MgSO4(H2O)4 (at 589 nm, leonhardtite (starkeyite), greatest principal value) by measurement -> refractive index 1.497
CaSO4 (at 589 nm) by measurement -> refractive index 1.576